Values from experiment

formula, source, superconducting temperature [K]
CeCu2Si2 (approximate), experimental, 0.6
"Tl0.64Pb0.2Bi0.16Sr2Ca2Cu3O9 (ceramic, 1223, diamagnetic transition at 10 Oe; nominal Tl:Pb:Bi ratio, ideal 1223 formula)", experimental, 122